formula	refractive index (lab-measured)
BaGe19O39 (at 589 nm, quartz-like, greatest principal value)	1.734